## Gd (cph, for Gd-Gd)
Lab-measured results
bond length: 3.56 Å

## BaO (for Ba-O)
Lab-measured results
bond length: 2.762 Å

## K2FeF5 (Pna21, orthorhombic, Pn2_1a, mean, bridging F, for Fe-F)
Lab-measured results
bond length: 2.02 Å

## SmN (Fm-3m, NaCl type (B1), for Sm-N)
Lab-measured results
bond length: 2.518 Å

## Pr2Si2O7 (P21/c, G-type, shortest, Pr(2)-O(7), for Pr-O)
Lab-measured results
bond length: 2.27 Å

## AgAlO2 (P63/mmc, 2H, for Ag-O)
Lab-measured results
bond length: 2.1 Å

## Th3Pd5 (P-62m, Th3Pd5 type, for Pd-Pd)
Lab-measured results
bond length: 2.72 Å

## K2Pt(CN)4Br0.3(H2O)3.2 (Pt-Pt spacing along chain, for Pt-Pt, along c)
Lab-measured results
bond length: 2.894 Å